Measured properties

[measured] SnS2 (film, direct, n-type, chemical bath deposited): optical gap = 2.3 eV
[measured] SnO2 (direct forbidden, light polarised perpendicular to c, in the basal plane): optical gap = 3.57 eV
[measured] As2S3 (amorphous, optical absorption and photoconductivity): optical gap = 2.4 eV
[measured] V2O5 (film, sol-gel spin-coated, acetone added to sol, annealed 320 C): optical gap = 2.7 eV
[measured] SnSe (orthorhombic): optical gap = 0.9 eV
[measured] BiCuSeO (P4/nmm, optical absorption): optical gap = 0.8 eV
[measured] ZnO (powder, direct transition assumed, diffuse reflectance): optical gap = 3.36 eV
[measured] CuGaSe2 (film, stoichiometric, vacuum evaporated): optical gap = 1.66 eV
[measured] Ga2O3 (β, E parallel to c, polarized optical absorption, along c, 298 K): optical gap = 4.54 eV
[measured] CF0.5 (fluorinated graphene, exfoliated few-layer sheets, diffuse reflectance spectroscopy): optical gap = 2.2 eV
[measured] Bi2MoO6 (γ): optical gap = 2.7 eV
[measured] WSe2 (monolayer, trigonal prismatic): optical gap = 1.64 eV